GaSb (film, 4e+16 carriers per cm³, n-type, Te-doped, MBE layer on GaAs, Hall, 300 K) | measured | electron mobility 4000 cm²/(V s)